Reported measurements

CdO (3d5/2, for Cd) was studied experimentally, and its core-level binding energy equals 404 eV.

BeO (1s, relative to Fermi level, for Be) was studied experimentally, and its core-level binding energy equals 114.2 eV.

Re (4d3/2, for Re) was studied experimentally, and its core-level binding energy equals 273.9 eV.

CaO (film, O 1s, fitted oxide component in thin oxidised Ca layer on SiO2, unheated, for O) was studied experimentally, and its core-level binding energy equals 528.45 eV.

As measured, Na2TeO4 (3d3/2, for Te) is found to have a core-level binding energy of 587 eV.

S (S 2p1/2,3/2 doublet, position of maximum; S8; referenced to C 1s at 284.0 eV, for S) was studied experimentally, and its core-level binding energy equals 162.9 eV.

As measured, In (In 3d, for In) is found to have a core-level binding energy of 443.4 eV.

As measured, Te (4s1/2, for Te) is found to have a core-level binding energy of 168 eV.

As measured, Nd (3d5/2, for Nd) is found to have a core-level binding energy of 980.9 eV.

As measured, CsI (4p3/2, for Cs) is found to have a core-level binding energy of 158.8 eV.

As measured, Na2Fe(NO)(CN)5(H2O)2 (N 1s, NO group, for N) is found to have a core-level binding energy of 403.9 eV.

As measured, CuIn(Se0.7S0.3)2 (film, 3d5/2, for Se) is found to have a core-level binding energy of 53.8 eV.

PtSi (2p3/2, for Si) was studied experimentally, and its core-level binding energy equals 100.5 eV.

As measured, LiOH (O 1s, broad peak mainly LiOH, in surface layer on cycled TiSnSb electrode, C 1s at 285.0 eV, for O) is found to have a core-level binding energy of 531.5 eV.

K3Cr(CN)6 (2p1/2, for Cr) was studied experimentally, and its core-level binding energy equals 586 eV.

Re (3s, for Re) was studied experimentally, and its core-level binding energy equals 2932 eV.

Mn (3s, for Mn) was studied experimentally, and its core-level binding energy equals 82 eV.

As measured, Y (2p3/2, for Y) is found to have a core-level binding energy of 2080 eV.

Mn (2p1/2, relative to Fermi level, for Mn) was studied experimentally, and its core-level binding energy equals 649.9 eV.

TiO2 (Ti 2p1/2, nanorod array, for Ti) was studied experimentally, and its core-level binding energy equals 464.3 eV.

Fe3O4 (2p, higher of two lines, for Fe) was studied experimentally, and its core-level binding energy equals 710.6 eV.

As measured, MgO (O 1s, for O) is found to have a core-level binding energy of 530.9 eV.

As measured, B (1s, for B) is found to have a core-level binding energy of 189.4 eV.

OsO2 (4f7/2, for Os) was studied experimentally, and its core-level binding energy equals 52.7 eV.